Values from experiment

CuMoO4 (α, to γ-CuMoO4, 298 K) | experimental | transition pressure 0.25 GPa
CaAl2Si2O8 (P-1, anorthite, P-1, to I-1 structure, first-order) | experimental | transition pressure 2.61 GPa
Zn(IO3)2 (approximate, second subtle transition on compression, 298 K) | experimental | transition pressure 8 GPa
Ge (I41/amd, beta-tin, to Imma, on pressure increase, approximate, 298 K) | experimental | transition pressure 75 GPa
CuGeO3 (to high-pressure phase whose structure depends on pressure medium) | experimental | transition pressure 7 GPa
Fe2SiO4 (olivine, to spinel (first formed), approximate, 1273 K) | experimental | transition pressure 6 GPa
InSb (F-43m, zincblende, to orthorhombic structure (P4), on loading) | experimental | transition pressure 3 GPa
SbBr3 (I, to phase II, 398 K) | experimental | transition pressure 0.2185 GPa
H2O (amorphous, low-density amorphous ice, to high-density amorphous ice, 77 K) | experimental | transition pressure 0.6 GPa
Tl (P63/mmc, α-Tl (hcp), to γ-Tl (fcc), 298 K) | experimental | transition pressure 4 GPa
Si (Imma, to simple hexagonal) | experimental | transition pressure 15.4 GPa
As2O3 (P21/c, claudetite II, second-order, to doubled unit cell, He medium) | experimental | transition pressure 2 GPa
Dy (hP4 (La type), to cF4 (Cu type), 298 K) | experimental | transition pressure 39 GPa
NiI2 (insulator to metal, electronic transition, approximate, 298 K) | experimental | transition pressure 19 GPa
Dy (R-3m, polycrystal, Sm-type, to dhcp, onset on compression, 298 K) | experimental | transition pressure 18 GPa
NH4NO3 (II, to phase IV, 429 K) | experimental | transition pressure 0.7845 GPa
Ca (Im-3m, cI2, W type (bcc), to cP1, Po type (simple cubic), 298 K) | experimental | transition pressure 32 GPa
Sn (to bcc, 300 K) | experimental | transition pressure 40.8 GPa
GeO2 (quartz-like, to amorphous, bulk material, approximate) | experimental | transition pressure 6 GPa
TiO2 (P42/mnm, rutile, to high-pressure phase HPP-I, under shock loading, along [100]) | experimental | transition pressure 13.7 GPa
Bi (III (bct), to phase V (bcc), 300 K) | experimental | transition pressure 7.7 GPa
NH4Cl (solid, 471 K) | experimental | transition pressure 0.0196 GPa
Ge (to metallic beta-tin structure, 298 K) | experimental | transition pressure 10 GPa
Mg2SiO4 (α (olivine), to β (modified spinel), 1873 K) | experimental | transition pressure 15.5 GPa
La (Fm-3m, fcc (cF4-Cu type), to hR8-La, distorted fcc, 298 K) | experimental | transition pressure 7 GPa
SiO2 (quartz, to amorphous) | experimental | transition pressure 21 GPa
Am (Fm-3m, cF4-Cu (fcc), to oF8-Pu type, 298 K) | experimental | transition pressure 10 GPa
CeZn (Pm-3m, CsCl type, to oP4-AuCd type, 298 K) | experimental | transition pressure 2 GPa
MnF2 (P42/mnm, rutile, to alpha-PbO2 structure, approximate, 298 K) | experimental | transition pressure 1.3 GPa
CaAl2Si2O8 (P-1, anorthite, P-1, to I-1 anorthite) | experimental | transition pressure 2.6 GPa
ZrW2O8 (P213, α, cubic, to orthorhombic γ) | experimental | transition pressure 0.21 GPa
Bi (III, to phase IV) | experimental | transition pressure 7.4 GPa